Some typical values of the band gap are 3.5 eV for CuAlS2, 5.8 eV for BaAl2O4, 0 eV for AuAl and 0 eV for TiAl3.